Values from experiment

Q: What defect level below the conduction band has been measured for GaAs (plastically deformed, attributed to dislocation cores, for dislocation)?
A: 0.68 eV.

Q: What defect level below the conduction band has been measured for GaAs (deep donor EL2, As on Ga site, for As antisite)?
A: 0.75 eV.

Q: What defect level below the conduction band has been measured for InP (double acceptor, Ni2+/Ni+, n-type, approximate, for Ni)?
A: 0.27 eV.

Task: give the experimental result for Si (acceptor level, H at T site, proton-implanted, for H).
Answer: defect level below the conduction band 0.65 eV

Task: give the experimental result for AlSb (donor, for Te).
Answer: defect level below the conduction band 0.07 eV

Task: give the experimental result for Al0.14Ga0.86As (film, apparent thermal activation energy, for EL2 defect).
Answer: defect level below the conduction band 0.83 eV

Task: give the experimental result for Si (quenched, float zone, for Mn).
Answer: defect level below the conduction band 0.41 eV

Task: give the experimental result for GaN (Ga-vacancy-related trap, for Ga vacancy).
Answer: defect level below the conduction band 0.62 eV

Q: What defect level below the conduction band has been measured for GaAs (thermal energy, from fitting between 77 and 300 K, for Cr)?
A: 0.8 eV.

Q: What defect level below the conduction band has been measured for Ge (donor ionization energy, for Sb)?
A: 0.01 eV.

Task: give the experimental result for SiC (P63mc, film, 4H, EH6/7 center, n-type, for C vacancy).
Answer: defect level below the conduction band 1.55 eV

Task: give the experimental result for GaAs (V-related electron trap, V on Ga site, acceptor, for V).
Answer: defect level below the conduction band 0.14 eV

Task: give the experimental result for SiC (4H, hexagonal site, n-type 50 um epilayer, for Ti).
Answer: defect level below the conduction band 0.13 eV

Q: What defect level below the conduction band has been measured for Al0.26Ga0.74N (shallow donor, for O)?
A: 0.03 eV.

Q: What defect level below the conduction band has been measured for Si (thermal-neutron-irradiated, hydrogen-grown float-zone; attributed assignment, for vacancy-hydrogen complex)?
A: 0.2 eV.

Q: What defect level below the conduction band has been measured for Si (interstitial, E1 level, for V)?
A: 0.21 eV.

Task: give the experimental result for Si (donor, interstitial Cr, for Cr).
Answer: defect level below the conduction band 0.23 eV

Q: What defect level below the conduction band has been measured for Si (deep acceptor, for Zn)?
A: 0.5 eV.

Q: What defect level below the conduction band has been measured for SiC (P63mc, 6H, quasi-cubic sites, tentative identification, thermal activation energy, for carbon vacancy-carbon antisite complex)?
A: 0.4 eV.

Task: give the experimental result for Si0.7Ge0.3 (-/-- transition, radiation-induced, n-type P-doped, for divacancy).
Answer: defect level below the conduction band 0.32 eV

Task: give the experimental result for GaAs (F-43m, zincblende, shallow donor, for Ge).
Answer: defect level below the conduction band 0.006 eV

Q: What defect level below the conduction band has been measured for SiC (P63mc, film, 4H, acceptor, cubic Si site, n-type epilayer, for Ti)?
A: 0.21 eV.

Q: What defect level below the conduction band has been measured for Si (double donor, shallower level, approximate, Czochralski Si after hydrogen plasma, for oxygen-related thermal double donor)?
A: 0.07 eV.

Q: What defect level below the conduction band has been measured for SiC (P63mc, 4H, donor, for N)?
A: 0.066 eV.

Q: What defect level below the conduction band has been measured for Ge (substitutional, double acceptor -/2-, n-type, for Ni)?
A: 0.303 eV.

Task: give the experimental result for GaN (trap from generic Mg-related defect, not the shallow acceptor, for Mg).
Answer: defect level below the conduction band 0.597 eV

Q: What defect level below the conduction band has been measured for GaN (acceptor, approximate, for N interstitial)?
A: 1 eV.

Q: What defect level below the conduction band has been measured for Si (donor (+/0), for bond-centred muonium)?
A: 0.2 eV.

Task: give the experimental result for SiC (P63mc, 6H, acceptor, for V).
Answer: defect level below the conduction band 0.66 eV

Task: give the experimental result for Sn (α, donor, for Sb).
Answer: defect level below the conduction band 0.004 eV

Task: give the experimental result for SiC (F-43m, 3C, donor, for N).
Answer: defect level below the conduction band 0.05 eV

Q: What defect level below the conduction band has been measured for Si (donor, optical ionization energy, for Bi)?
A: 0.0706 eV.